Experimental results

Experiment gives CuGd2Mn2Ge3O12 (Ia-3d, garnet) a unit cell of a = 12.475 Å.

Experiments find that AlSbO4 (P42/mnm, rutile type) has a unit cell of a = 4.51 Å, c = 2.96 Å.

Experiment gives (NH4)3Rh(NO2)6 (J2_1 or related structure) a unit cell of a = 10.91 Å.

Experiments find that RbYbP2O7 (NaFeP2O7 (I) type) has a unit cell of a = 7.641 Å, b = 10.838 Å, c = 8.601 Å.

Experiments find that Ca2MnO3.70F0.30 (I4/mmm, K2NiF4 type) has a unit cell of a = 3.719 Å, c = 12 Å.

Experiments find that MnNiSi has a unit cell of a = 5.907 Å, b = 3.618 Å, c = 6.916 Å.

Experiment gives PbO (P4/nmm, red, tetragonal, 300 K) a unit cell of a = 3.975 Å, c = 5.023 Å.

Experiment gives CeCoGe3 (I4mm, BaNiSn3 type) a unit cell of a = 4.319 Å.

Experiments find that Bi0.85Tb0.15FeO3 (ceramic, GdFeO3-type orthorhombic, monoclinic perovskite subcell, monoclinic perovskite subcell, nominal composition, coexists with rhombohedral phase, 298 K) has a unit cell of a = 3.91 Å, b = 3.902 Å, c = 3.91 Å.

Experiment gives NaAl3(SO4)2(OH)6 (R-3m, natroalunite, synthesized at 250 C, 113% of stoichiometric water) a unit cell of a = 6.982 Å, c = 16.7 Å.

Experiments find that Ho0.01Gd0.98Lu0.01 (powder, hexagonal, 298 K) has a unit cell of a = 3.626 Å, c = 5.756 Å.

Experiment gives Cu2CdSiS4 (wurtz-stannite, 300 K) a unit cell of a = 7.598 Å, b = 6.486 Å, c = 6.258 Å.

Experiment gives Pr4Pt9Al13 (polycrystal) a unit cell of a = 4.162 Å, b = 11.416 Å, c = 19.762 Å.

Experiment gives (NH4)2BaFe(NO2)6 (J2_1 or related) a unit cell of a = 10.5 Å.

Experiment gives Ca5(PO4)3F (P63/m, fluorapatite, natural sedimentary apatite, near-fluorapatite composition) a unit cell of c = 6.883 Å.

Experiments find that LaVO3 (orthorhombic, 298 K) has a unit cell of a = 5.542 Å, b = 5.542 Å, c = 7.838 Å.